Reported measurements

Experiment gives In2Te3 (β) a unit cell of a = 6.14 Å.
Experiments find that Ni3Sn2 (P63/mmc, high-temperature hexagonal) has a unit cell of a = 4.15 Å, c = 5.25 Å.
Experiments find that Sn2SBr2 (hexagonal) has a unit cell of a = 12.24 Å, c = 4.39 Å.
Experiment gives Ce2O3 (hexagonal, precipitate in Ti alloy) a unit cell of a = 3.89 Å, c = 6.05 Å.